Reported measurements

## TiO (298 K)
Measured results
heat capacity: 40 J/(mol K)

## Zn (P63/mmc, hcp)
Measured results
heat capacity: 25 J/(mol K)